Values from experiment

| formula | band gap [eV], measured |
|---|---|
| SnSe2 | 1.02 |
| CaO | 7.0 |